Li₂PbSiS₄ has a wider band gap (2.51 eV) than Tl₃AsS₄ (1.8 eV).